[measured] GdCo5 (P6/mmm, CaCu5 type): magnetic anisotropy constant = 4 MJ/m³
[measured] Mn0.891Fe2.093O4 (290 K): magnetic anisotropy constant = -0.0017 MJ/m³
[measured] Fe0.35Ni0.20Pt0.45 (P4/mmm, film, L1_0, 298 K): magnetic anisotropy constant = 1.8 MJ/m³
[measured] Fe0.3Ni0.7 (K1; composition in %, 293 K): magnetic anisotropy constant = 0.0007 MJ/m³
[measured] Gd2Fe14B (P42/mnm, 4.2 K): magnetic anisotropy constant = 0.55 MJ/m³
[measured] Ni (K1, 473 K): magnetic anisotropy constant = 0.0005 MJ/m³
[measured] FePt (P4/mmm, film, L1_0, Fe/Fe30.5Pt69.5 multilayer annealed at 780 C): magnetic anisotropy constant = 3 MJ/m³
[measured] Fe0.5Co0.1Ni0.4 (K1, 473 K): magnetic anisotropy constant = 0.0019 MJ/m³